{"formula": "Cu2S (chalcocite, hexagonal, high-temperature polymorph, above 103 C)", "source": "experimental", "unit cell": "a = 3.95 Å, c = 6.75 Å"}
{"formula": "Nd (α)", "source": "experimental", "unit cell": "a = 3.66 Å, c = 11.78 Å"}
{"formula": "SrFeO3 (perovskite)", "source": "experimental", "unit cell": "a = 3.85 Å"}
{"formula": "SnTa3 (Pm-3n, A15)", "source": "experimental", "unit cell": "a = 5.28 Å"}
{"formula": "Ga10Ce18S42 (P63, hexagonal)", "source": "experimental", "unit cell": "a = 10.03 Å, c = 6.08 Å"}
{"formula": "W (powder, bcc)", "source": "experimental", "unit cell": "a = 3.17 Å"}
{"formula": "Pd74Ga13Sb13 (polycrystal, hexagonal)", "source": "experimental", "unit cell": "a = 7.5 Å, c = 10.73 Å"}
{"formula": "As2O3 (claudetite II)", "source": "experimental", "unit cell": "b = 4.64 Å"}
{"formula": "Pd2Al (Rh2Ge type)", "source": "experimental", "unit cell": "a = 7.76 Å, b = 5.42 Å, c = 4.06 Å"}
{"formula": "Ca3Ce(PO4)3 (I-43d, powder, eulytite)", "source": "experimental", "unit cell": "a = 9.92 Å"}
{"formula": "CaSiO3 (wollastonite-4T)", "source": "experimental", "unit cell": "a = 31.2 Å, b = 7.3 Å, c = 7.06 Å"}
{"formula": "Mg2Al4Si3O10(OH)8 (sudoite)", "source": "experimental", "unit cell": "a = 5.22 Å, b = 9.06 Å, c = 14.19 Å"}
{"formula": "CrSi2 (hexagonal)", "source": "experimental", "unit cell": "a = 4.43 Å, c = 6.37 Å"}
{"formula": "Zr2InC (MAX phase)", "source": "experimental", "unit cell": "a = 3.34 Å, c = 14.91 Å"}
{"formula": "Cu2SnS3 (mohite, triclinic)", "source": "experimental", "unit cell": "a = 6.64 Å, b = 11.51 Å, c = 19.93 Å"}
{"formula": "Ni50Mn25Ga20Fe5 (7M martensite, as-prepared microwire, coexisting with austenite, 298 K)", "source": "experimental", "unit cell": "a = 6.12 Å, b = 5.8 Å, c = 5.55 Å"}
{"formula": "TiMo0.25 (Im-3m, β-Ti, 298 K)", "source": "experimental", "unit cell": "a = 3.23 Å"}
{"formula": "Ir (Fm-3m, fcc)", "source": "experimental", "unit cell": "a = 3.86 Å"}
{"formula": "SiO2 (fibrous silica)", "source": "experimental", "unit cell": "a = 4.72 Å, b = 8.36 Å, c = 5.16 Å"}
{"formula": "Y0.4Al2Si10O0.8N15.2 (α-sialon (α-Si3N4 type), trigonal)", "source": "experimental", "unit cell": "a = 7.81 Å, c = 5.71 Å"}
{"formula": "Li1.33Mn1.67O4 (Fd-3m, spinel)", "source": "experimental", "unit cell": "a = 8.19 Å"}
{"formula": "YCrAl8 (hexagonal)", "source": "experimental", "unit cell": "a = 10.94 Å, c = 17.74 Å"}
{"formula": "Li (Im-3m, film, bcc, isotope Li-7, 300 K)", "source": "experimental", "unit cell": "a = 3.51 Å"}
{"formula": "Cu2MnSiS4 (orthorhombic)", "source": "experimental", "unit cell": "a = 7.54 Å"}
{"formula": "ZnMn2O4 (tetragonally distorted spinel)", "source": "experimental", "unit cell": "a = 8.09 Å"}
{"formula": "K2SnO3 (orthorhombic)", "source": "experimental", "unit cell": "a = 10.31 Å, b = 7.11 Å, c = 5.72 Å"}
{"formula": "Na5Al3F14 (P4/mnc, chiolite)", "source": "experimental", "unit cell": "a = 7.02 Å, c = 10.41 Å"}
{"formula": "LaCrO3 (monoclinic perovskite, monoclinic cell)", "source": "experimental", "unit cell": "a = 7.78 Å, b = 7.75 Å, c = 7.78 Å"}
{"formula": "FeRh (Pm-3m, powder, CsCl-type, 52.0 at.% Rh, annealed, faint traces of fcc phase, 298 K)", "source": "experimental", "unit cell": "a = 2.99 Å"}
{"formula": "Co0.2Ni0.5Fe2.3O4 (Fd-3m, powder, spinel)", "source": "experimental", "unit cell": "a = 8.36 Å"}
{"formula": "UB4 (P4/mbm, D1_e (ThB4 type))", "source": "experimental", "unit cell": "a = 7.08 Å, c = 3.98 Å"}
{"formula": "Ce0.9Gd0.1O2 (Fm-3m, fluorite, oxygen-deficient, O2-delta)", "source": "experimental", "unit cell": "a = 5.42 Å"}